Values from experiment

According to lab measurements, BN (ceramic, perpendicular to pressing direction, 2.08 g/cm3, contains 6% B2O3, 623 K) has a thermal conductivity of 36.3 W/(m K).
In the laboratory, Ce2S3 (293 K) shows a thermal conductivity of 3.49 W/(m K).